Values from experiment

In the laboratory, CoCO3 (hexagonal, 298 K) shows a standard entropy of 88 J/(mol K). According to lab measurements, Sr (fcc, marked uncertain, 298 K) has a standard entropy of 52 J/(mol K). In the laboratory, CaAl2SiO6 (298 K) shows a standard entropy of 145 J/(mol K). According to lab measurements, AgF (298 K) has a standard entropy of 84 J/(mol K). In the laboratory, ThN (Fm-3m, NaCl type) shows a standard entropy of 56 J/(mol K). According to lab measurements, KAlSi3O8 (adularia, 298 K) has a standard entropy of 230 J/(mol K). In the laboratory, PbSe (Fm-3m, clausthalite, 298.15 K) shows a standard entropy of 102 J/(mol K). According to lab measurements, In2O3 (298 K) has a standard entropy of 104 J/(mol K). According to lab measurements, SiO2 (low quartz (α), 298 K) has a standard entropy of 42 J/(mol K). According to lab measurements, FeBr2 (298.15 K) has a standard entropy of 141 J/(mol K). According to lab measurements, CaSO4 (insoluble form, 298 K) has a standard entropy of 107 J/(mol K). According to lab measurements, Cr (298.15 K) has a standard entropy of 24 J/(mol K). According to lab measurements, Ge (diamond, marked uncertain, 298 K) has a standard entropy of 31 J/(mol K). According to lab measurements, Co3O4 (cubic, 298 K) has a standard entropy of 114 J/(mol K). In the laboratory, BaSO4 (298.15 K) shows a standard entropy of 132 J/(mol K). In the laboratory, AgCN (R3m, trigonal, 298 K) shows a standard entropy of 107 J/(mol K).